Laboratory data

compound, source, activation energy of diffusion [eV]
"Zr0.81Y0.19O1.9 (fluorite, for O)", measured, 1